Band gap
- ZnCr₂Se₄: 1.28 eV
- CrOCl: 2.8 eV
- Cr₃Rh: 0 eV
- CrO₃: 2.0 eV